formula	Curie-Weiss temperature (measured) [K]
PuSb	90
DyH2.97 (polycrystal)	-2
UBi	105
EuAl2Si2	30
GdVO3 (distorted perovskite, annealed sample)	-40
RbNiBr3	-155
Au0.996Co0.004	-247
ErAl2	16
FeS	-1160
Ag2NiFeF7 (weberite type)	-61
DyS	-56
PbMn0.5Nb0.5O3 (perovskite)	40
YbCu2Si2	-90
PrRh2Zn20 (Fd-3m, CeCr2Al20 type, fit from 30 to 300 K)	-4.8
HgCr2Se4 (Fd-3m, spinel)	200
Eu1.003O (Eu-rich, metal-insulator type, approximate composition, second sample)	81
Ce (γ, polycrystalline or average)	-50
RbMnF4 (powder)	-7
KReF6	-58
GdP (fit above 15 K)	0
ZnMn2O4 (I41/amd, hausmannite type, tetragonal)	-500
Cs2IrCl6 (Fm-3m)	-4
PrCo2B2	21
CoO (fcc magnetic ion lattice)	-330